According to lab measurements, Ca(BiO)2(CO3)2 (at 589 nm, greatest principal value) has a refractive index of 2.13.
According to lab measurements, CaAl2Si2O8 (at 589 nm, anorthite, single value listed) has a refractive index of 1.5832.
In the laboratory, BaSO4 (Pnma, at 589 nm, barite, single value) shows a refractive index of 1.64.
In the laboratory, CsBr (at 2200 nm) shows a refractive index of 1.66.
In the laboratory, NaAlSi3O8 (at 589 nm, plagioclase, natural albite, middle principal value) shows a refractive index of 1.5311.
In the laboratory, SiO2 (at 589 nm, tridymite, natural low tridymite, minor Na, K, Al likely, least principal value) shows a refractive index of 1.482.
In the laboratory, Ca1.78Na0.32K0.13Al3.61Si8.29O24(H2O)12.49 (at 589 nm, chabazite, natural mineral, biaxial, least principal value) shows a refractive index of 1.4848.
According to lab measurements, ZnO (typical value, along c) has a refractive index of 1.96.